Values from experiment

composition, source, ordered moment [μB]
"MnSe2 (pyrite, for Mn)", lab-measured, 5
"Ni2MnGa (tetragonal martensite, extrapolated to 0 K, for Mn, 0 K)", lab-measured, 2.83
"ErAl2 (Fd-3m, C15, for Er)", lab-measured, 8.8
"U0.5Y0.5Sb (Type I antiferromagnetic order, for U)", lab-measured, 2.8
"DyCrO4 (I41/a, powder, scheelite, for Dy, 1.2 K)", lab-measured, 9.67
"TbNi2B2C (first-harmonic amplitude of squared-up spin-density wave, for Tb, along a, 1.7 K)", lab-measured, 9.9
"FePd3 (ordered, for Fe)", lab-measured, 3.1
"Sr2CuO2Cl2 (tetragonal, well below Neel temperature, for Cu)", lab-measured, 0.34
"V2O3 (monoclinic, low-temperature insulating phase, for V)", lab-measured, 1.2
"BaFe2As2 (antiferromagnetic state, for Fe)", lab-measured, 0.9
"UPt3 (hexagonal, small-moment antiferromagnetic order, approximate, for U)", lab-measured, 0.02
"NpFe2 (polycrystal, Laves phase, for Fe, 5 K)", lab-measured, 1.05
"Ni2MnGa (Fm-3m, L2_1, extrapolated to 0 K, for Ni)", lab-measured, 0.24
"FePd (P4/mmm, CuAu type, ordered state, for Pd)", lab-measured, 0.3
"UP0.63Se0.37 (for U, 4.2 K)", lab-measured, 1.4
"Sr2IrO4 (K2NiF4 type, component along a only, canted antiferromagnet, for Ir, along a)", lab-measured, 0.202
"Y2Fe14B (8j2 site, for Fe, 4.2 K)", lab-measured, 2.4
"Mn (I-43m, α, site IV, for Mn, 4.4 K)", lab-measured, 0.2
"CeP (Fm-3m, NaCl type, intervening nine layers in phase I, for Ce, along [001])", lab-measured, 0.7
"Mn4N (corner site, for Mn, 77 K)", lab-measured, 3.85
"UAsSe (P4/nmm, ZrSiS type, for U)", lab-measured, 1.5
"Fe0.47Rh0.53 (Pm-3m, CsCl (B2), ferromagnetic state just above the antiferromagnetic-ferromagnetic transition, for Fe)", lab-measured, 3.04
"CeOs4Sb12 (skutterudite, for Ce, 0.1 K)", lab-measured, 0.07
"NdBa2Cu2NbO8 (powder, saturation moment, for Nd, along c)", lab-measured, 0.74
"FePd3 (Pm-3m, Cu3Au type, atomically ordered, for Fe)", lab-measured, 3.1
"Mn4N (corner Mn site, for Mn)", lab-measured, 3.9
"Fe2TeO6 (P42/mnm, for Fe, 4.2 K)", lab-measured, 4.19
"ErAl3 (Pm-3m, β, for Er, 4.2 K)", lab-measured, 5.1
"TbN (Fm-3m, rock salt, for Tb)", lab-measured, 7
"CuO (very low temperature, for Cu)", lab-measured, 0.68
PuC (for Pu), lab-measured, 0.8
"Cr0.93Mn0.07 (average per atom of alloy, for Cr)", lab-measured, 0.8